Laboratory data

composition & method & piezoelectric coefficient d33 [pC/N] \\
\hline
BaTiO3 (ceramic, conventional sintering) & experiment & 193 \\
Pb(Zr0.52Ti0.48)O3 (ceramic, perovskite, poled, 298 K) & experiment & 223 \\
PbTi0.392Zr0.539V0.049Cd0.01W0.01O3 (ceramic, poled) & experiment & 255 \\
ZnO (converted from tabulated e coefficients and stiffnesses) & experiment & 11.7 \\
PbIn0.12Mg0.14Nb0.4Ti0.34O3 (ceramic, doped with 1 mol% Mn) & experiment & 430 \\
PbZn0.0667Nb0.1333Zr0.4Ti0.4O3 (ceramic, perovskite, doped with 0.5 wt% MnO2, sintered at 1000 C, 99% dense, 0.95 um grains) & experiment & 314 \\
Bi4Ti2.9W0.05Nb0.05O12 (ceramic) & experiment & 22.8 \\
K0.5Na0.5Nb0.7Ta0.3O3 (ceramic) & experiment & 205 \\
Pb0.922La0.078(Zr0.7Ti0.3)0.9805O3 (ceramic, poled ceramic) & experiment & 520 \\
BaTiO3 (tetragonal perovskite, single crystal with many domains, 298 K) & experiment & 85.7 \\
Ba0.95Ca0.05Ti0.95Zr0.01Sn0.04O3 (ceramic, mixed orthorhombic and tetragonal) & experiment & 320 \\
AlN (film, effective d33,f of substrate-clamped film) & experiment & 3.9 \\
BaTiO3 (ceramic, spark plasma sintered) & experiment & 416 \\
LiTaO3 (298 K) & experiment & 9 \\
BaTiO3 (ceramic, poled, thickness expansion mode, varies with composition and fabrication) & experiment & 140 \\
Pb(Mg0.2333Nb0.4667Ti0.3)O3 & experiment & 2000 \\
Pb0.97La0.03Zn0.1Nb0.2Zr0.37Ti0.33O3 (ceramic, perovskite, poled, hot-pressed and annealed, about 1.5% Pb-deficient) & experiment & 715 \\
Ba0.85Ca0.15Ti0.9Zr0.1O3 (ceramic, Li2CO3 sintering aid, sintered at 1260 C) & experiment & 436 \\
Pb(Ti0.48Zr0.52)O3 (ceramic, tetragonal perovskite, poled ceramic) & experiment & 223 \\
Bi0.5(Na0.85K0.15)0.5TiO3 (film, effective maximum value from converse effect displacement-voltage loop, polycrystalline sol-gel film) & experiment & 158.94 \\
Bi0.429Na0.429Ba0.117Ag0.0225Li0.0025Ti0.975Nb0.025O3 (ceramic, perovskite, poled ceramic, over 95% dense) & experiment & 155 \\
K0.622Na0.378NbO3 (orthorhombic) & experiment & 148 \\
Pb0.962Ba0.024Sr0.024(Sc0.5Nb0.5)0.16(Mg0.3333Nb0.6667)0.17(Ni0.3333Nb0.6667)0.17Zr0.13Ti0.37O3 (ceramic, perovskite, poled) & experiment & 850 \\
Pb(Zr0.53Ti0.47)O3 (ceramic, perovskite, poled at 50 kV/cm at 110-120 C, sintered pellet 95-98% dense, 298 K) & experiment & 335 \\